Laboratory data

Task: give the experimental result for PrFeO3 (Pnma, polycrystal, orthorhombic perovskite, against natural iron, for Fe, 298 K).
Answer: isomer shift 0.392 mm/s

Q: What isomer shift has been measured for Fe3O4 (Fd-3m, magnetite, inverse spinel, relative to alpha-Fe, octahedral B site, for Fe, 298 K)?
A: 0.65 mm/s.

Q: What isomer shift has been measured for EuSi2 (relative to Sm2O3, 151Eu 21.6 keV, for Eu, 4.2 K)?
A: -10.8 mm/s.

Task: give the experimental result for Ti0.915Fe0.085 (powder, β, against Co-57 in stainless steel source at 900 C, for Fe, 1173 K).
Answer: isomer shift -0.02 mm/s

Q: What isomer shift has been measured for Fe2O3 (R-3c, powder, hematite, relative to alpha-Fe at room temperature, near-surface layers, for Fe, 298 K)?
A: 0.37 mm/s.

Task: give the experimental result for CaTi0.9Fe0.1SiO5 (titanite, against Fe metal; octahedral Fe3+, 31% of area, for Fe, 298 K).
Answer: isomer shift 0.48 mm/s

Task: give the experimental result for EuS (Fm-3m, rock-salt, against Eu3+ in samarium oxide, Eu-151 21.6 keV, for Eu).
Answer: isomer shift -12.5 mm/s

Q: What isomer shift has been measured for ICN (129I, relative to ZnTe, for I, 100 K)?
A: 1.19 mm/s.

Q: What isomer shift has been measured for Fe2.83O4 (against metallic Fe; Fe2+ B site, for Fe, 77 K)?
A: 0.78 mm/s.

Task: give the experimental result for SrFe12O19 (relative to Rh, 4f2 site, for Fe, 300 K).
Answer: isomer shift 0.2 mm/s

Task: give the experimental result for Fe0.785Mn0.215 (polycrystal, γ, relative to α-Fe at 298 K, for Fe, 298 K).
Answer: isomer shift -0.09 mm/s

Q: What isomer shift has been measured for (NH4)2TeO3 (against 125I/Cu, at liquid nitrogen temperature, for Te)?
A: 0.6 mm/s.